Laboratory data

| compound | density [g/cm³], experimental |
|---|---|
| SiO2 (nonasil, guest-free microporous framework) | 1.936 |
| TlSr2I5 (Eu-doped) | 5.3 |
| Ag3AsS3 (R3c, proustite) | 5.57 |
| TiO2 (I41/amd, anatase, theoretical density) | 3.9 |
| C (Fd-3m, polycrystal, diamond, CVD diamond) | 3.51 |
| S (amorphous, 298 K) | 1.92 |
| SiO2 (melanophlogite, 293 K) | 2.05 |
| Mg3Si2O5(OH)4 (Cm, antigorite) | 2.65 |
| Cr3B4 | 5.76 |
| SiO2 | 2.25 |
| NbSi2 (pycnometric) | 5.45 |
| CsScPdF6 (cubic) | 4.18 |
| K2Ag2Sn2Se6 (tetragonal, calculated from X-ray cell) | 4.929 |
| FeAl(PO4)(OH)2(H2O) (Aea2, childrenite) | 3.15 |
| CrLa2S4 (monoclinic superstructure, X-ray density) | 4.92 |
| Nb3Ir | 11.52 |
| K2Cd(SO4)2(H2O)2 (triclinic, 288 K) | 2.922 |
| SiO2 (quartz, trigonal) | 2.654 |
| RbBa2SnS4Cl (monoclinic, calculated from X-ray cell) | 3.943 |
| V2Ti3O9 (schreyerite) | 4.48 |
| CuBi2O4 (P4/ncc) | 8.56 |
| KAlSi3O8 (microcline (triclinic, ordered), 293 K) | 2.57 |
| S (solid at melting point, 388.36 K) | 1.919 |
| BeB6 (tetragonal, 300 K) | 2.35 |
| GaAs | 5.4 |
| ZnY6Si2S14 (hexagonal, calculated from X-ray cell) | 3.902 |
| Pb3Sb8S15 (C2/c, fülöppite, calculated from cell) | 5.19 |
| Mg(OH)2 (brucite) | 2.36 |
| Mn3Si (β) | 6.6 |
| UB2 (P6/mmm, AlB2 type) | 12.71 |
| LaH3 (described as amorphous) | 5.26 |
| PbCO3 (cerussite, specific gravity) | 6.5 |